Q: What superconducting temperature has been measured for Nb0.25Hf0.75 (β (bcc), cold worked 99.8%)?
A: 6.1 K.

Task: give the experimental result for NbN.
Answer: superconducting temperature 15 K